## CoFe2O4 (ceramic, spinel, 298 K)
Measured results
magnetic order: ferrimagnetic

## YbCu3Fe4O12 (Pn-3, A-site-ordered quadruple perovskite)
Measured results
magnetic order: ferrimagnetic

## Ca2Fe2O5 (orthorhombic)
Measured results
magnetic order: antiferromagnetic

## Li4FeSbO6 (C2/m)
Measured results
magnetic order: antiferromagnetic

## FeCl2 (metamagnet, ferromagnetic layers coupled antiferromagnetically)
Measured results
magnetic order: antiferromagnetic

## MnCr1.8V0.2S4 (Fd-3m, spinel, collinear Neel at 4.2 K, 4.2 K)
Measured results
magnetic order: ferrimagnetic

## BaMnF4 (with weak ferromagnetism below the Neel temperature)
Measured results
magnetic order: antiferromagnetic

## LaTiO3 (stoichiometric)
Measured results
magnetic order: antiferromagnetic

## NiO (rhombohedrally distorted cubic)
Measured results
magnetic order: antiferromagnetic

## La(Fe0.88Si0.12)13
Measured results
magnetic order: ferromagnetic

## TbTiO3 (Pnma, perovskite, FxCy configuration)
Measured results
magnetic order: ferrimagnetic

## SmFeO3 (orthorhombic, canted)
Measured results
magnetic order: antiferromagnetic

## ErRu2Si2
Measured results
magnetic order: antiferromagnetic

## TbFe4P12 (Im-3, filled skutterudite)
Measured results
magnetic order: ferromagnetic

## RbFeCl3 (high-pressure form)
Measured results
magnetic order: ferrimagnetic

## UPd2Ge2 (I4/mmm, ThCr2Si2 type)
Measured results
magnetic order: antiferromagnetic

## TlCr5S8 (powder)
Measured results
magnetic order: antiferromagnetic

## Tb0.75Nd0.25 (P63/mmc, hcp, hcp phase formed martensitically below 30 K)
Measured results
magnetic order: ferromagnetic

## PdF2 (P42/mnm, canted, weak ferromagnetic moment)
Measured results
magnetic order: antiferromagnetic

## Nd0.7Ca0.3MnO3 (P21/m, P2_1/m, low-temperature charge-ordered insulating phase)
Measured results
magnetic order: antiferromagnetic

## CoSO4 (Pnma, powder, β, non-collinear)
Measured results
magnetic order: antiferromagnetic

## Ni0.65Au0.35 (amorphous, film, quench-condensed)
Measured results
magnetic order: ferromagnetic

## Mn3In (I-43m, gamma-brass (D8_2) type)
Measured results
magnetic order: ferrimagnetic

## MnSe2 (2D layer, not bulk)
Measured results
magnetic order: ferromagnetic